Experimental results

AuAgTe4 (sylvanite) | measured | density 8 g/cm³
SiO2 (α-tridymite (low tridymite)) | measured | density 2.3 g/cm³